Measured properties

In the laboratory, Rh (273 to 373 K) shows a heat capacity of 24.7 J/(mol K).